Measured properties

According to lab measurements, TbNi0.4Fe1.6 (Fd-3m, polycrystal, MgCu2 type, 298 K) has a saturation magnetostriction of 1151 10⁻⁶.
According to lab measurements, Fe (α, along [111], 298 K) has a saturation magnetostriction of -21 10⁻⁶.
According to lab measurements, Fe82.4Ga17.6C0.07 (value is (3/2)lambda100, not lambda100; water-quenched, along [100]) has a saturation magnetostriction of 298 10⁻⁶.
In the laboratory, Sm3Fe5O12 (garnet, along [100], 298 K) shows a saturation magnetostriction of 21 10⁻⁶.
In the laboratory, CuFe2O4 (polycrystal, spinel, quenched) shows a saturation magnetostriction of -10 10⁻⁶.
According to lab measurements, Ni91.0Co0.4Al8.3 (polycrystal, 290 K) has a saturation magnetostriction of -7.1 10⁻⁶.
In the laboratory, NiO (Fm-3m, NaCl type, along [100]) shows a saturation magnetostriction of -140 10⁻⁶.
In the laboratory, Fe0.879Si0.121 (6.5 wt% Si) shows a saturation magnetostriction of 0.6 10⁻⁶.
According to lab measurements, Fe2O3 (powder, γ, acicular recording particles) has a saturation magnetostriction of -5 10⁻⁶.
In the laboratory, Ni3Fe (Pm-3m, polycrystal, ordered Cu3Au type, atomically ordered) shows a saturation magnetostriction of 10 10⁻⁶.
In the laboratory, Fe3O4 (magnetite, approximate mean over temperature range, along [111], 120 to 298 K) shows a saturation magnetostriction of 80 10⁻⁶.
According to lab measurements, Co (hexagonal, 298 K) has a saturation magnetostriction of -50 10⁻⁶.
According to lab measurements, Ni0.98Co0.02Fe2O4 has a saturation magnetostriction of -26 10⁻⁶.
According to lab measurements, Fe72.3Ga27.4Tb0.3 (polycrystal, D0_3, as-cast, measured parallel to field, 298 K) has a saturation magnetostriction of 242 10⁻⁶.
In the laboratory, Y3Fe4.8Ga0.2O12 (garnet, along [111], 77 K) shows a saturation magnetostriction of -4.3 10⁻⁶.
According to lab measurements, Y3Fe4.3Sc0.7O12 (garnet, along [111], 300 K) has a saturation magnetostriction of -0.67 10⁻⁶.
According to lab measurements, Fe0.229Ni0.771 (quenched, disordered, along [100], 298 K) has a saturation magnetostriction of 9.9 10⁻⁶.
In the laboratory, MnBi (P63/mmc, NiAs type, parallel to field in basal plane, extrapolated to saturation, in the basal plane, 298 K) shows a saturation magnetostriction of -800 10⁻⁶.
In the laboratory, Ni93.0Co0.4V6.4 (polycrystal, 290 K) shows a saturation magnetostriction of -1.7 10⁻⁶.
In the laboratory, Co90Zr9Cr1 (film, 140 Å thick) shows a saturation magnetostriction of 0.26 10⁻⁶.
According to lab measurements, Y3Fe4.52Sc0.48O12 (along [111], 300 K) has a saturation magnetostriction of -1.4 10⁻⁶.
According to lab measurements, Fe0.311Ni0.689 (polycrystal, 293 K) has a saturation magnetostriction of 11.6 10⁻⁶.
According to lab measurements, Fe3O4 (magnetite) has a saturation magnetostriction of 36 10⁻⁶.
In the laboratory, Ni0.81Fe0.19 shows a saturation magnetostriction of 0 10⁻⁶.
In the laboratory, Fe72.45Ga27.4Tb0.15 (polycrystal, D0_3, as-cast, measured parallel to field, 298 K) shows a saturation magnetostriction of 186 10⁻⁶.
According to lab measurements, Fe3O4 (polycrystal, magnetite) has a saturation magnetostriction of 35.8 10⁻⁶.
In the laboratory, NiFe2O4 (along [111], 298 K) shows a saturation magnetostriction of -22 10⁻⁶.
In the laboratory, Yb3Fe5O12 (along [111], 298 K) shows a saturation magnetostriction of -5 10⁻⁶.
In the laboratory, FeCo (Pm-3m, polycrystal, CsCl type, well-ordered, 298 K) shows a saturation magnetostriction of 92 10⁻⁶.
In the laboratory, Ni3Mn (ordered, along [111], 80 K) shows a saturation magnetostriction of -2.5 10⁻⁶.
According to lab measurements, Fe0.808Ni0.192 (polycrystal, at 1050 Oe) has a saturation magnetostriction of 30 10⁻⁶.
According to lab measurements, Ni (polycrystal, annealed, 99.92% Ni) has a saturation magnetostriction of -33 10⁻⁶.